| composition | cohesive energy [kcal/mol], measured |
|---|---|
| HfN | 371 |
| Cu (enthalpy of atomisation at 298 K, 298 K) | 80.7 |
| Be (standard enthalpy of atomization at 298 K, 298 K) | 76.63 |
| Ar (Fm-3m, fcc, extrapolated to 0 K, 0 K) | 1.85 |
| Be (298 K) | 77.5 |
| Ba (enthalpy of atomisation at 298 K, not 0 K, 298 K) | 41.96 |
| Pb (heat of sublimation at 25 C, 298 K) | 48.5 |
| K (latent heat of vaporization) | 21.9 |